Experiment gives Al2O3 (ceramic, alumina, 300 K) a thermal conductivity of 36 W/(m K).

Experiments find that Al2O3 (R-3c, ruby, lightly Cr-doped, along c) has a thermal conductivity of 35 W/(m K).

Experiments find that SiO2 (amorphous, film, CMOS field oxide film, 300 K) has a thermal conductivity of 1.1 W/(m K).

Experiments find that Cu (1173 K) has a thermal conductivity of 321 W/(m K).

Experiment gives Ta2N (293 K) a thermal conductivity of 10 W/(m K).

Experiment gives Cr (273 to 373 K) a thermal conductivity of 86 W/(m K).

Experiment gives Al (commercially pure, 293 K) a thermal conductivity of 232 W/(m K).

Experiment gives Al a thermal conductivity of 230 W/(m K).

Experiment gives Be (sintered, 293 K) a thermal conductivity of 155 W/(m K).

Experiments find that Pb (pure, 173 K) has a thermal conductivity of 36 W/(m K).

Experiment gives W (78 K) a thermal conductivity of 226 W/(m K).

Experiments find that UO2 (Fm-3m, CaF2 type, 1273 K) has a thermal conductivity of 2.9 W/(m K).